For Cd3P2, $E_g$ = 0.55 eV. PRuTi is a metallic conductor, and has no gap.